{"formula": "HBr(H2O)2 (solid)", "source": "measured", "melting point [°C]": -11.3}
{"formula": "Sn (at 1 atm)", "source": "measured", "melting point [°C]": 230.61}
{"formula": "InBi (tetragonal, B10)", "source": "measured", "melting point [°C]": 110}
{"formula": "LiOH (SnO type)", "source": "measured", "melting point [°C]": 473}
{"formula": "UO2Cl2 (orthorhombic)", "source": "measured", "melting point [°C]": 577}
{"formula": "Np", "source": "measured", "melting point [°C]": 639}
{"formula": "Li2MoO4 (trigonal)", "source": "measured", "melting point [°C]": 705}
{"formula": "PClF2S (triple point)", "source": "measured", "melting point [°C]": -155.2}
{"formula": "COCl2", "source": "measured", "melting point [°C]": -128}
{"formula": "Si(OCN)4", "source": "measured", "melting point [°C]": 34.5}
{"formula": "Cl2 (solid, triple point)", "source": "measured", "melting point [°C]": -100.97}
{"formula": "K3HfF7", "source": "measured", "melting point [°C]": 915}
{"formula": "Bi2Te3", "source": "measured", "melting point [°C]": 588.5}
{"formula": "Fe (bcc)", "source": "measured", "melting point [°C]": 1528}
{"formula": "TiP", "source": "measured", "melting point [°C]": 1950}
{"formula": "U4Sb3", "source": "measured", "melting point [°C]": 1800}